cesium monoxide (Cs2O)
Forbidden gap: 2.0 eV

La3NbO7
Forbidden gap: 3.9 eV